Values from experiment

[experimental] EuC6 (in-plane Eu-Eu nearest-neighbour distance, for Eu-Eu, in the basal plane): bond length = 4.31 Å
[experimental] ReCl3 (in-plane Cl, inter-cluster bridging, for Re-Cl): bond length = 2.66 Å
[experimental] Mn15Si26 (tI164 chimney-ladder, shortest of several distances, for Mn-Si): bond length = 2.27 Å
[experimental] NiSO4 (Cmcm, orthorhombic, four longer Ni-O(II) bonds of NiO6 octahedron, for Ni-O): bond length = 2.06 Å
[experimental] KH3(SeO4)2 (mean Se-O to non-hydroxyl oxygen, HSeO4 unit, for Se-O): bond length = 1.617 Å
[experimental] SnO2 (mean metal-oxygen distance in coordination shell, for Sn-O): bond length = 2.053 Å
[experimental] BaFBr (for Ba-F): bond length = 2.665 Å
[experimental] Tl2Ba2CaCu2O8 (2212, to O2 site; Tl displaced, partly Cu-substituted, for Tl-O, 90 K): bond length = 2.003 Å
[experimental] BaFe12O19 (M-type hexaferrite, Fe 2b site to O3, for Fe-O): bond length = 1.867 Å
[experimental] AsCl3 (for As-Cl): bond length = 2.17 Å
[experimental] Ru (longer of two first-shell distances, 6 neighbours, for Ru-Ru): bond length = 2.72 Å
[experimental] Y1.12Bi1.88Fe5O12 (Ia-3d, garnet, tetrahedral Fe site, for Fe-O): bond length = 1.863 Å